## CsYb(SO4)2(H2O)4
Lab-measured results
unit cell: a = 6.67 Å, b = 18.54 Å, c = 8.66 Å

## SiO2 (keatite)
Lab-measured results
unit cell: a = 7.46 Å, c = 8.6 Å

## SmFe8Co2SiC0.5 (I41/amd, BaCd11 type)
Lab-measured results
unit cell: a = 10.02 Å, c = 6.49 Å

## Tl2AlF5 (Tl2AlF5 type)
Lab-measured results
unit cell: a = 7.46 Å, b = 10.06 Å, c = 8.24 Å